Laboratory data

SiO2 (film, BEA zeolite, pure-silica zeolite, polycrystalline film) by measurement -> static permittivity 2.3
SmPO4 (ceramic, at microwave frequency) by measurement -> static permittivity 11.1
UO2 (Fm-3m, fluorite, 298 K) by measurement -> static permittivity 24
Pb0.9Bi0.1ZrO3 (ceramic) by measurement -> static permittivity 430